Experimental results

CaLa4Ti5O17 (ceramic, at 6.6 GHz) | measured | static permittivity 56.5
CaSiO3 (powder, wollastonite, 60 Hz, 250 mesh powder in liquid) | measured | static permittivity 6.57
K0.67Ba0.33Ga1.33Ge2.67O8 (ceramic, at 12 GHz, sintered at 1020 C) | measured | static permittivity 6.9
La3Ga5.5Nb0.5O14 (Ca3Ga2Ge4O14 type, along c) | measured | static permittivity 79
Al6Si2O13 (mullite) | measured | static permittivity 6.8
Al2O3 (ceramic, 99.5% purity) | measured | static permittivity 10.2
CaCO3 (aragonite, natural crystal, Drensteinfurt, newer method, along b) | measured | static permittivity 7.7
Ba2NaNb5O15 (orthorhombic, at 1.6 kHz, along c, 298 K) | measured | static permittivity 43
P (white, at 80 cm wavelength) | measured | static permittivity 4.1
ZnSe (cubic, same clamped and unclamped) | measured | static permittivity 9.12
BaO2 (I4/mmm, C11, at 2 MHz) | measured | static permittivity 10.7
AlN (ceramic, at 10 GHz) | measured | static permittivity 9